{"formula": "Ag3Mn2Pb4Sb7As4S24 (P21/c, at 548.3 nm, oyonite, Rmin, polarized, in air)", "source": "measured", "reflectance [%]": 32.5}
{"formula": "CaFe3Si2O8(OH) (at 400 nm, ilvaite, R1, minimum for polarised light)", "source": "measured", "reflectance [%]": 8.7}
{"formula": "PbTeCl2 (at 640 nm, kolarite, R2, maximum)", "source": "measured", "reflectance [%]": 29.6}
{"formula": "TlSb4.36As0.64S8 (P21/c, at 640 nm, parapierrotite, R2, higher polarised reflectance)", "source": "measured", "reflectance [%]": 36.1}
{"formula": "Rh0.57Pt0.43 (Fm-3m, at 546 nm, natural mineral grain)", "source": "measured", "reflectance [%]": 72.6}
{"formula": "GaAs (at 10600 nm, typical value, 298 K)", "source": "measured", "reflectance [%]": 28}
{"formula": "AgPbCu2Bi5S10 (C2/m, at 580 nm, cupropavonite, R1, minimum for polarized light)", "source": "measured", "reflectance [%]": 42.2}
{"formula": "Pb (at 400 nm, polished surface, 293 K)", "source": "measured", "reflectance [%]": 55}
{"formula": "Be (at 250 nm, polished, near-normal incidence)", "source": "measured", "reflectance [%]": 56}
{"formula": "Au (at 600 nm)", "source": "measured", "reflectance [%]": 89}
{"formula": "Ge (at 2695 nm, etched surface, near-normal incidence, 300 K)", "source": "measured", "reflectance [%]": 36.4}
{"formula": "Au (at 2000 nm)", "source": "measured", "reflectance [%]": 96.5}
{"formula": "Ge (amorphous, at 500 nm, typical value, 298 K)", "source": "measured", "reflectance [%]": 47}
{"formula": "Ag3Sb (Pmm2, at 640 nm, dyscrasite, R1, minimum for polarised light)", "source": "measured", "reflectance [%]": 59.4}
{"formula": "Ni (at 2000 nm, polished)", "source": "measured", "reflectance [%]": 83.5}
{"formula": "W (film, at 10600 nm, evaporated film, 298 K)", "source": "measured", "reflectance [%]": 98}
{"formula": "SiO (amorphous, at 2000 nm)", "source": "measured", "reflectance [%]": 8.7}
{"formula": "Mn (at 414 nm)", "source": "measured", "reflectance [%]": 53.4}
{"formula": "Co3S4 (Fd-3m, at 400 nm, linnaeite)", "source": "measured", "reflectance [%]": 44.1}
{"formula": "MnTe (at 827 nm, at 1.5 eV, 10 K)", "source": "measured", "reflectance [%]": 35}
{"formula": "Te (P3121, at 700 nm, trigonal, in the basal plane)", "source": "measured", "reflectance [%]": 56}
{"formula": "Cu (orange light)", "source": "measured", "reflectance [%]": 81}
{"formula": "CuFeS2 (I-42d, at 400 nm, chalcopyrite, mean, unpolarised light, natural ore grains)", "source": "measured", "reflectance [%]": 15.5}
{"formula": "Ag (at 600 nm)", "source": "measured", "reflectance [%]": 92.7}